Laboratory data

When Sb (at 589 nm, bulk metal) is measured, the refractive index is 2.43. When MgF2 (film, at 500 nm, approximate value) is measured, the refractive index is 1.38. Researchers measured Ag3SbS3 (at 671 nm, pyrargyrite, in the basal plane) and found that its refractive index is 3.08. Researchers measured KNbO3 (at 632.8 nm, along b) and found that its refractive index is 2.3296. Researchers measured Na4Zr2(SiO4)3 (at 589 nm, in the basal plane) and found that its refractive index is 1.715. When Pr2(SO4)3(H2O)8 (at 589 nm, greatest principal value) is measured, the refractive index is 1.5607. Researchers measured ZnO (at 589 nm, zincite, in the basal plane) and found that its refractive index is 2.013. When NaCl (at 1180 nm, rock salt) is measured, the refractive index is 1.53. Researchers measured Th (at 488 nm) and found that its refractive index is 1.28. Researchers measured LiGaO2 (at 660 nm, middle principal value) and found that its refractive index is 1.7578. Researchers measured CaMoO4 (I41/a, at 589 nm, powellite, in the basal plane) and found that its refractive index is 1.974. Researchers measured YPO4 (I41/amd, at 589 nm, xenotime, natural mineral, along c) and found that its refractive index is 1.816. When GaP (F-43m, at 600 nm, zincblende) is measured, the refractive index is 3.315. When MgAlBO4 (at 589 nm, sinhalite, golden-brown natural gem, lowest values found, least principal value) is measured, the refractive index is 1.667. When Zr(SO4)2(H2O)4 (at 589 nm, least principal value) is measured, the refractive index is 1.614. Researchers measured ZnS (F-43m, at 529 nm, zincblende) and found that its refractive index is 2.4.